Values from experiment

- P2O5 (atomization enthalpy from thermochemical formation enthalpies): cohesive energy (experimental) 3390 kJ/mol
- Ba (atomisation enthalpy at 25 C, 298 K): cohesive energy (experimental) 178 kJ/mol
- Na (standard enthalpy of atomisation, 298 K): cohesive energy (experimental) 107 kJ/mol
- Be (enthalpy of atomisation at 298.15 K, 298 K): cohesive energy (experimental) 322 kJ/mol
- Ag (sublimation enthalpy): cohesive energy (experimental) 285 kJ/mol
- Ge (standard enthalpy of formation of gaseous atoms): cohesive energy (experimental) 372 kJ/mol
- Zn (enthalpy of atomization from standard state, 298 K): cohesive energy (experimental) 131 kJ/mol
- Ac (fcc): cohesive energy (experimental) 410 kJ/mol